Values from experiment

| compound | Frenkel pair formation energy [eV], experimental |
|---|---|
| UO2 (Fm-3m, fluorite, derived from diffusion activation enthalpies, entropy neglected, for O) | 3.1 |
| SrF2 (anion Frenkel pair, for F) | 2.05 |
| AgBr | 1.1 |
| AgCl (Fm-3m, rocksalt, enthalpy, cation Frenkel pair, for Ag) | 1.4 |
| Cr2O3 (derived from defect equilibrium constants of doped samples, for Cr) | 4.58 |
| TiO2 (P42/mnm, rutile, cation Frenkel pair enthalpy, from Nb-doped samples at two temperatures, for Ti) | 4.7 |
| TiO2 (P42/mnm, rutile, cation Frenkel pair, from mass-action constants at only two temperatures, 1200 and 1350 C, for Ti) | 4.7 |
| AgBr (approximate, cation Frenkel, for Ag) | 1.2 |
| AgBr (for Ag) | 1.22 |
| AgBr (cation Frenkel enthalpy, low-temperature linear Arrhenius region, for Ag) | 1.13 |
| AgI (P63mc, β) | 0.7 |
| Al (derived from annealing after neutron irradiation at 4 K, for Al) | 3.4 |
| CaF2 (Fm-3m, fluorite, for F) | 2.8 |
| CaF2 (anion Frenkel pair formation enthalpy, for F, 910 to 1100 K) | 2.82 |
| AgBr (Fm-3m, NaCl structure, for Ag) | 1.16 |
| AgBr (Fm-3m, NaCl type, approximate value, for Ag) | 1.2 |
| PbF2 (β, for F) | 0.88 |
| AgBr (for Ag) | 1.13 |
| AgBr (enthalpy term of the linear-in-T free enthalpy, macrocrystals, for Ag) | 1.06 |
| CaF2 (anion Frenkel formation enthalpy, for F, 910 to 1100 K) | 2.82 |
| CaF2 (for F) | 2.78 |
| BaF2 (Fm-3m, fluorite, for F) | 1.91 |
| AgBr (for Ag, 473 to 563 K) | 1.19 |
| PbF2 (Fm-3m, fluorite, anion Frenkel pair, well below Tc, for F) | 1 |